Experimental results

Q: What density has been measured for S (P21/c, β (monoclinic), from X-ray cell)?
A: 1.96 g/cm³.

Task: give the experimental result for CaBe(PO4)(OH) (P21/c, hydroxylherderite).
Answer: density 3 g/cm³

Q: What density has been measured for CaSiO3 (α, monoclinic)?
A: 2.905 g/cm³.

Q: What density has been measured for CoCl2(H2O)2 (monoclinic)?
A: 2.477 g/cm³.